Trimagnesium diphosphide (Mg₃P₂) is a semiconductor with a band gap of 1.6 eV.

It takes 2.42 eV to lift an electron across the band gap of AgAlP₂Se₆.